Experimental results

| formula | thermal conductivity [W/(cm K)], lab-measured |
|---|---|
| Cu (898 K) | 3.5 |
| MgAl2O4 (ceramic, spinel, not fully dense, bulk density 3.27 g/cm3, 1423.2 K) | 0.048 |
| ZnS (300 K) | 0.27 |
| Ti (298 K) | 0.22 |
| UN (ceramic, 95 to 98% dense, hot pressed, 1074.2 K) | 0.21 |
| Gd (polycrystal, provisional value, 298.2 K) | 0.1 |
| KH2PO4 (along a, 114.6 K) | 0.029 |
| Re (polycrystal, 273.2 K) | 0.49 |
| AlN (hexagonal, 100 K) | 18 |
| In0.5Ga0.5Sb (n-type, 300 K) | 0.055 |
| W (purity at least 99.9%, 14 K) | 60 |
| P (white (alpha, bcc), recommended value, 300 K) | 0.0024 |
| MnSi1.73 (polycrystal, 1373 K) | 0.06 |
| Ag (Fm-3m, fcc, 298 K) | 4.2 |
| ZrO2 (573 K) | 0.02 |
| Sb (polycrystal, coarse-grained, 90 K) | 0.45 |
| LaB6 (ceramic, lattice part, electronic part subtracted by Wiedemann-Franz law, hot-pressed, 92.2% dense, 1300 K) | 0.15 |
| NH4H2AsO4 (KH2PO4 type) | 0.0043 |
| Ga0.55In0.45As (polycrystal, 300 K) | 0.066 |
| Cu (99.95% pure, 30 K) | 14 |
| Al (high-purity, 600 K) | 2.3 |
| Pb (500 K) | 0.33 |
| C (Fd-3m, diamond, type I, unirradiated, 320 K) | 8.3 |
| BeO (ceramic, sintered, bulk density 2.8 g/cm3, 298 K) | 1.6 |